Laboratory data

Experiment gives Al2O3 (sapphire, along a, 1073 K) a linear thermal expansion coefficient of 7.5 10⁻⁶/K. Experiment gives Be (in the basal plane, 573 K) a linear thermal expansion coefficient of 17.6 10⁻⁶/K. Experiment gives MgAl2O4 (ceramic) a linear thermal expansion coefficient of 5.6 10⁻⁶/K. Experiment gives CdO (293 K) a linear thermal expansion coefficient of 13.2 10⁻⁶/K. Experiment gives ZrC0.90 (298 to 1273 K) a linear thermal expansion coefficient of 7.11 10⁻⁶/K. Experiment gives TaBe12 (mean, 80-600 F, 300 to 589 K) a linear thermal expansion coefficient of 10.4 10⁻⁶/K. Experiment gives MgAl2O4 a linear thermal expansion coefficient of 9 10⁻⁶/K. Experiments find that Al2O3 (ceramic, 99.7 wt.% purity, 293 to 1473 K) has a linear thermal expansion coefficient of 8.6 10⁻⁶/K. Experiments find that PbTe (Fm-3m, powder, rocksalt, 300 K) has a linear thermal expansion coefficient of 19.6 10⁻⁶/K. Experiments find that Al2SiO5 (sillimanite, 298 to 1173 K) has a linear thermal expansion coefficient of 6 10⁻⁶/K. Experiment gives WB (approximate, 293 to 2478 K) a linear thermal expansion coefficient of 6.9 10⁻⁶/K. Experiments find that Zr (along c, 473 K) has a linear thermal expansion coefficient of 8.923 10⁻⁶/K.